When V3O5 is measured, the magnetic order is antiferromagnetic.